KC₃ is metallic, so its band gap is 0 eV. The conduction band of KInSn₂S₆ lies 2.17 eV above its valence band.